Values from experiment

compound & method & melting point [°C] \\
\hline
Pb5O4(SO4) (P21/c, monoclinic) & experiment & 890 \\
SiS2 (fibrous chain structure) & experiment & 1090 \\
As2O3 & experiment & 314 \\
Na5Tm9F32 (congruent) & experiment & 940 \\
Ta4Si & experiment & 2510 \\
Fe2TiO5 (pseudobrookite) & experiment & 1370 \\
YbCl2 (SrI2 type) & experiment & 721 \\
TlClO4 (F-43m, cubic (H0_5 type)) & experiment & 501 \\
Ta2O5 (columbite type) & experiment & 1882 \\
TiC (approximate) & experiment & 3140 \\
CaCl2 (hydrophilite) & experiment & 772 \\
H2O2 (solid) & experiment & -0.7 \\
Ag0.942Pt0.058 (10 wt% Pt) & experiment & 968 \\
OsPu & experiment & 1499 \\
SnCl2 & experiment & 246 \\
LiCl & experiment & 615 \\